Task: give the experimental result for SiP (SiP type, orthorhombic).
Answer: unit cell b = 20.592 Å

Q: What unit cell has been measured for NiNH4(PO3)3 (orthorhombic)?
A: a = 5.096 Å, b = 11.89 Å, c = 12.93 Å.

Q: What unit cell has been measured for Ag8SiS6 (orthorhombic)?
A: c = 10.533 Å.

Task: give the experimental result for Sr(In0.5Os0.5)O3 (perovskite, (NH4)3FeF6 type).
Answer: unit cell a = 8.06 Å

Q: What unit cell has been measured for C (P63/mmc, graphite)?
A: a = 2.456 Å, c = 6.697 Å.

Q: What unit cell has been measured for Pb2Bi6Te11 (trigonal)?
A: c = 113.37 Å.

Task: give the experimental result for BaHg (cubic).
Answer: unit cell a = 4.125 Å

Task: give the experimental result for AuCd (β (low temperature phase)).
Answer: unit cell a = 4.765 Å, b = 3.154 Å, c = 4.864 Å